Values from experiment

composition	elastic constant C11 (measured) [GPa]
Si (298 K)	167.5
Er	84.1